Researchers measured Te (trigonal, direct, polarization parallel to c, interband magnetoabsorption, 10 K) and found that its band gap is 0.3 eV. When InP (thermal band gap, 300 K) is measured, the band gap is 1.3 eV. When Cu3TaS4 (P-43m, sulvanite) is measured, the band gap is 2.8 eV. When ZnO (direct) is measured, the band gap is 3.4 eV. When AlN (strain-free, from free exciton energies, 298 K) is measured, the band gap is 6.0 eV. When AlSb (indirect, 300 K) is measured, the band gap is 1.6 eV. Researchers measured MnTe (F-43m, film, zincblende) and found that its band gap is 3.2 eV. When Cu2S is measured, the band gap is 1.2 eV. When BaSi2 (film, indirect, approximate, epitaxial film on Si(111), optical absorption) is measured, the band gap is 1.3 eV. Researchers measured Cu2Se (α, cubic) and found that its band gap is 1.2 eV. When ZnS (P63mc, wurtzite, direct, polarisation average, 298 K) is measured, the band gap is 3.8 eV. When Si (thermal gap, from conductivity, 300 K) is measured, the band gap is 1.1 eV. When CsF (film, absorption shoulder assigned to onset of band-to-band transitions, optical absorption) is measured, the band gap is 10.0 eV. When ZnTe (F-43m, sphalerite) is measured, the band gap is 2.2 eV. Researchers measured HfO2 (bulk) and found that its band gap is 5.5 eV. When MoTe2 (indirect, bulk) is measured, the band gap is 1.0 eV. Researchers measured GaSe and found that its band gap is 2.0 eV. Researchers measured AlSb (F-43m, zincblende, indirect, X valley, 0 K) and found that its band gap is 1.7 eV. Researchers measured CaO and found that its band gap is 6.9 eV. Researchers measured InP (approximate) and found that its band gap is 1.4 eV. Researchers measured SnSe (film, indirect) and found that its band gap is 1.2 eV. Researchers measured Na2ZnSn2S6 (orthorhombic) and found that its band gap is 2.7 eV. Researchers measured As2O3 (approximate value) and found that its band gap is 4.0 eV. Researchers measured Rb3Sb (cubic, p-type) and found that its band gap is 1.0 eV.